[experimental] NiO (Fm-3m, NaCl type): work function = 5.5 eV